Laboratory data

Task: give the experimental result for YbAsO4 (I41/a, scheelite type).
Answer: unit cell a = 4.94 Å, c = 11.17 Å

Task: give the experimental result for PtCo (P4/mmm, L1_0, face-centred tetragonal cell).
Answer: unit cell a = 3.793 Å, c = 3.675 Å

Q: What unit cell has been measured for Zr2Al (P63/mmc, hexagonal)?
A: a = 4.904 Å, c = 5.94 Å.

Q: What unit cell has been measured for Cs2CdCl4 (H, beta-K2SO4 type, high-temperature modification)?
A: b = 7.833 Å.

Task: give the experimental result for W (Im-3m, bcc, 298 K).
Answer: unit cell a = 3.17 Å

Task: give the experimental result for PbTiO3 (tetragonal perovskite, 298 K).
Answer: unit cell a = 3.896 Å, c = 4.144 Å

Task: give the experimental result for Mg2Ce (Fd-3m, Cu2Mg type).
Answer: unit cell a = 8.733 Å

Q: What unit cell has been measured for LaCu9Mg2 (P63/mmc, TbCu9Mg2 type)?
A: a = 5.073 Å.